Reported measurements

Mg3Sb2 (α, 298 K) by measurement -> heat capacity 29.862 cal/(mol K)